Experimental results

formula	elastic constant C12 (experimental) [GPa]
Cu0.77Zn0.23 (α)	107.1
MgF2 (P42/mnm, sellaite)	89.5